| formula | static permittivity, experimental |
|---|---|
| Sr0.35Ba0.65Y0.5Nb0.5O3 (ceramic, at microwave frequency) | 34 |
| Al2O3 (R-3c, ceramic, corundum, at 1 MHz, 99.5 wt% alumina, commercial substrate) | 11 |
| AgF (Fm-3m, NaCl type) | 11 |
| Ba4La2Ti3Nb2O18 (ceramic, at 5.1 GHz) | 55 |
| RbH2AsO4 (unclamped, approximate, along c) | 30 |
| FeO (288 K) | 14 |
| LiNbO3 (clamped, congruent, 2 mol% ZrO2, along a, 298 K) | 51 |
| Na0.5K0.5NbO3 (ceramic, piezoelectric ceramic, free (constant stress)) | 496 |
| PbZn0.3067Nb0.6133Ti0.08O3 (constant stress (free), along c) | 7700 |
| InSb (cubic) | 18 |
| ZrSiO4 (I41/amd, zircon, in the basal plane) | 11 |
| C (Fd-3m, diamond, low frequency, 300 K) | 5.6 |
| BaSO4 (barite, at about 100 Hz, along c) | 7 |
| CaCO3 (average over directions) | 9.2 |
| BaTi4O9 (ceramic, at 6 GHz) | 40 |
| NaCl (cubic) | 5.6 |
| Ba2NaNb5O15 (small AC field, along b, 298 K) | 242 |
| Ba16Nb12TiO48 (ceramic, microwave frequency) | 43 |
| Bi6.25La0.75Ti4NbO21 (at 1 kHz) | 180 |
| CdTe (F-43m, zincblende) | 11 |
| LiTaO3 | 54 |
| PbZr0.53Ti0.47O3 (film, at 1 kHz, oriented film, along [111]) | 1300 |
| PbTiO3 (ceramic, poled ceramic, along poling axis, constant strain (clamped)) | 133 |
| Ba3MgTa2O9 (ceramic, complex perovskite, microwave frequency, undoped, sintered 1600 C for 50 h) | 25 |